Laboratory data

compound	activation energy of diffusion (measured) [kJ/mol]
Cr (Im-3m, bcc, for N)	115
SiO2 (quartz, dry, 1 bar, for O, 873 to 1123 K)	222
Nb (below 1000 K, for T)	13
Th (β, for Th, 1723 to 1823 K)	415
Fe2O3 (hematite, for O, 1125 to 1350 K)	405
Ag0.9911Sb0.0089 (for Ag, 823 to 1173 K)	179.4
Zr (α, for H, 548 to 973 K)	44.6
KCl (for Hg, 722 to 832 K)	54.8
Ag0.989Tl0.011 (polycrystal, for Tl, 913 to 1073 K)	169.1
Cd (for Cd, in the basal plane)	80
Ag0.9952Sn0.0048 (polycrystal, for Ag, 973 to 1123 K)	171.2
Ni (for Si, 1400 to 1600 K)	258
Ag (for Cr, 976 to 1231 K)	192.6
Ni0.9514Ti0.0486 (polycrystal, for Ni, 1202 to 1501 K)	282.6
CdTe (for In, 720 to 1300 K)	154
Fe0.873Cr0.127 (polycrystal, α, paramagnetic, for Fe)	244.9
Ni (for In, 777 to 1513 K)	250
Zr0.85Ca0.15O1.85 (Fm-3m, fluorite, oxygen vacancy migration, vacancy content fixed by composition, for O)	120
MgO (for Ni, 2173 to 2723 K)	318
Pd0.7Ag0.3 (dilute hydrogen, for H, 533 to 913 K)	24.7
Ni (low-energy term of two-exponential fit, for Ni, 879 to 1673 K)	276.7
Zr0.9564Sn0.0436 (for Sn, 1273 to 1523 K)	218
NiO (for Ni)	202
Ni0.639Fe0.361 (for Ni, 1087 to 1473 K)	229.4
Mo (Im-3m, bcc, self-diffusion, for Mo, 2428 to 2813 K)	460
Fe0.9885Mo0.0115 (α, chemical interdiffusion, 1.1-1.2 at% Mo, for Mo, 1203 to 1533 K)	241
Pu0.2Zr0.8 (intrinsic diffusion in alloy, for Zr)	188.6
Ti (beta, first of two exponential terms, for Co, 1183 to 1923 K)	128
Fe (γ, for C)	141.5
Cu (for Ge, 975 to 1288 K)	187
Ti0.903Mn0.097 (for Ti)	171.2
MgO (for Be, 1273 to 1973 K)	154.44